Measured properties

By experiment, one obtains for Na2Pr6(Ge2O7)2(Ge4O12) (triclinic) a unit cell of a = 7.18 Å, b = 11.61 Å, c = 7.04 Å.